Measured properties

formula	refractive index (lab-measured)
HfO2 (film, at 500 nm, ion-beam sputtered, annealed 400 C in air, average over graded film)	2.0276
ZnS (F-43m, at 589 nm, sphalerite)	2.38
InAs (F-43m, sphalerite, far infrared, below TO phonon (static), 298 K)	3.89
CaMg0.5AlSi1.5O6 (at 589 nm, clinopyroxene, greatest principal value)	1.714
Mg(UO2)2(AsO4)2(H2O)12 (P42/n, at 589 nm, novacekite I, anomalously biaxial, least principal value)	1.54
NaNO3 (at 589 nm, rhombohedral, in the basal plane)	1.584
Pt(NH3)2(SCN)2 (isomer with NH3 trans to SCN, greatest principal value)	1.828
Ca9Si6O21(H2O) (at 589 nm, greatest principal value)	1.654